Laboratory data

compound	band gap (measured) [eV]
Bi2S3 (direct)	1.3
PbS (probably low temperature, magneto-optical)	0.3